Cr2S3 (trigonal) | measured | Curie temperature 110 K
YFe2 (crystalline compound) | measured | Curie temperature 548 K
Mn5Ge3 | measured | Curie temperature 294.5 K
Ni0.91Cr0.09 (polycrystal) | measured | Curie temperature 124 K
MnFeP0.36Si0.64 (P-62m, hexagonal Fe2P type) | measured | Curie temperature 377 K
Co21W2B6 (Fm-3m, Cr23C6 type) | measured | Curie temperature 538 K
HoAl2 | measured | Curie temperature 29 K
PtMnGa | measured | Curie temperature 220 K
Ni0.2Mg0.8Fe2O4 (Fd-3m, spinel) | measured | Curie temperature 759 K
NiV1.75Fe0.25O4 | measured | Curie temperature 445 K
Co2SnO4 (Fd-3m, polycrystal, inverse spinel, ferrimagnetic Néel temperature) | measured | Curie temperature 44 K
CoCr2O4 (spinel) | measured | Curie temperature 98 K
MnCu2In (bcc, Fe3Al type) | measured | Curie temperature 500 K
Ni0.783Pt0.217 (polycrystal, annealed at 1273 K, slowly cooled; magnetic transition point) | measured | Curie temperature 432 K
GdNi5 | measured | Curie temperature 27 K
ErTiFe11 | measured | Curie temperature 502 K
Cu0.35Mn0.65Fe2O4 (oxygen-treated) | measured | Curie temperature 608 K
BiCu3Cr4O12 (quadruple perovskite, approximate, coincides with charge disproportionation) | measured | Curie temperature 190 K
Ho0.5Nd0.5Al2 (in 19 kOe field) | measured | Curie temperature 51 K
Yb0.88Fe4Sb12 (filled skutterudite) | measured | Curie temperature 17 K
Cu0.5Ni0.5 (quenched) | measured | Curie temperature 38.8 K
Fe (α, bcc) | measured | Curie temperature 1042 K
LaCoO3 (film, epitaxial tensile strain on SrTiO3) | measured | Curie temperature 90 K
Rb2CrCl4 | measured | Curie temperature 57 K
Tb(OH)3 | measured | Curie temperature 3.82 K
BiMnO3 | measured | Curie temperature 110 K
Eu0.96Fe4Sb12 (filled skutterudite) | measured | Curie temperature 87 K
Ni53Mn23.5Ga23.5 (Fm-3m, polycrystal, L21 austenite, approximate, melt-spun ribbon, low field 0.01 T) | measured | Curie temperature 350 K
Co1.3Ge0.3Fe1.4O4 (ceramic) | measured | Curie temperature 558 K
Mn2TiO4 (β) | measured | Curie temperature 78 K
AmFe2 (Fd-3m, cubic Laves phase (MgCu2 type)) | measured | Curie temperature 613 K
Sr2Fe0.95Sc0.05ReO6 (polycrystal, double perovskite, orthorhombic) | measured | Curie temperature 436 K